{"formula": "DyRu2Si2", "source": "measured", "magnetic order": "antiferromagnetic"}
{"formula": "Ni50Mn25Sb25 (Fm-3m, L2_1)", "source": "measured", "magnetic order": "ferromagnetic"}
{"formula": "Zn0.975Co0.025O (film, PLD film on sapphire)", "source": "measured", "magnetic order": "ferromagnetic"}
{"formula": "SmMnO3 (with weak parasitic ferromagnetism)", "source": "measured", "magnetic order": "antiferromagnetic"}